Reported measurements

TbB6 (Pm-3m, CaB6 type, for Tb-B) was studied experimentally, and its bond length equals 3.021 Å.

BAsO4 (I-4, for B-O) was studied experimentally, and its bond length equals 1.44 Å.

As measured, Co (to 6 neighbours in adjacent layers, for Co-Co, 298 K) is found to have a bond length of 2.497 Å.

As measured, Ca3Cr2Si3O12 (Ia-3d, garnet, tetrahedral Z site, for Si-O) is found to have a bond length of 1.643 Å.

As measured, H2O (ice, hydrogen-bonded O-O distance, for O-O) is found to have a bond length of 2.76 Å.

As measured, CrF2 (equatorial, for Cr-F) is found to have a bond length of 1.99 Å.

SnHPO3 (mean, 3-coordinate Sn, for Sn-O) was studied experimentally, and its bond length equals 2.17 Å.

P4S10 (P-1, average, S bridging two P atoms, for P-S) was studied experimentally, and its bond length equals 2.09 Å.

As measured, KSn2(PO4)3 (R-3, NASICON type, Sn2 site, shortest, for Sn-O, 298 K) is found to have a bond length of 2.02 Å.

BeO (P63mc, wurtzite, three basal bonds, for Be-O) was studied experimentally, and its bond length equals 1.646 Å.

Ce (for Ce-Ce) was studied experimentally, and its bond length equals 3.64 Å.

As measured, SbI3 (three short bonds, for Sb-I) is found to have a bond length of 2.87 Å.